{"formula": "Rb4Ge4Se12 (calculated from X-ray cell)", "source": "measured", "density [g/cm³]": 4.109}
{"formula": "CaZn(AsO4)(OH) (P212121, austinite, calculated from X-ray cell)", "source": "measured", "density [g/cm³]": 4.323}
{"formula": "IF5 (273.15 K)", "source": "measured", "density [g/cm³]": 3.678}
{"formula": "CaHAsO4(H2O)2 (pharmacolite)", "source": "measured", "density [g/cm³]": 2.731}
{"formula": "Fe3Si (293 K)", "source": "measured", "density [g/cm³]": 7.191}
{"formula": "(NH4)2Mn2(CrO4)3 (P213, langbeinite type)", "source": "measured", "density [g/cm³]": 2.8}
{"formula": "TaSnS2 (P63/mmc, powder, density from cell)", "source": "measured", "density [g/cm³]": 7.31}
{"formula": "Ag1.33Pb1.33Sb1.33Te4 (tetragonal, calculated from X-ray cell)", "source": "measured", "density [g/cm³]": 7.551}
{"formula": "AgMg (beta', 500 K)", "source": "measured", "density [g/cm³]": 5.955}
{"formula": "CaSiO3 (wollastonite)", "source": "measured", "density [g/cm³]": 2.92}
{"formula": "Rb2Be2Si2O7 (Pnn2)", "source": "measured", "density [g/cm³]": 3.2}
{"formula": "MnO(OH) (manganite, mineral, listed as specific gravity)", "source": "measured", "density [g/cm³]": 4.3}
{"formula": "NaAlSi2O6 (C2/c, pyroxene (jadeite))", "source": "measured", "density [g/cm³]": 3.32}
{"formula": "Pu (β)", "source": "measured", "density [g/cm³]": 17.6}
{"formula": "B (alpha)", "source": "measured", "density [g/cm³]": 2.46}
{"formula": "GaSb (F-43m, zincblende)", "source": "measured", "density [g/cm³]": 5.614}
{"formula": "C (carbolite)", "source": "measured", "density [g/cm³]": 1.45}
{"formula": "CuSiO3(H2O) (dioptase, specific gravity)", "source": "measured", "density [g/cm³]": 3.3}
{"formula": "N3P3Cl2Br4 (Pnma, directly measured density)", "source": "measured", "density [g/cm³]": 2.84}
{"formula": "PbS (Fm-3m, galena)", "source": "measured", "density [g/cm³]": 7.658}
{"formula": "Ba3Ce2(CO3)5F2 (cebaite-(Ce), monoclinic, calculated from X-ray cell)", "source": "measured", "density [g/cm³]": 4.81}
{"formula": "NpF4 (298 K)", "source": "measured", "density [g/cm³]": 6.86}
{"formula": "Lu", "source": "measured", "density [g/cm³]": 9.843}
{"formula": "MoSi2 (tetragonal, 293 K)", "source": "measured", "density [g/cm³]": 6.2}